Sb (low-temperature limit, calorimetric) | measured | Debye temperature 220 K
H2O (ice, calorimetric) | measured | Debye temperature 220 K